Values from experiment

Experiment gives TaBO4 (behierite) a density of 7.86 g/cm³.
Experiment gives CuAlGeSe4 (tetragonal) a density of 4.76 g/cm³.
Experiments find that Ca(OH)2 (P-3m1, portlandite, X-ray density) has a density of 2.26 g/cm³.
Experiments find that FeO(OH) (Cmc21, lepidocrocite, γ, calculated from X-ray cell) has a density of 3.96 g/cm³.